According to lab measurements, CdO (298 K) has a formation enthalpy of -62.35 kcal/mol.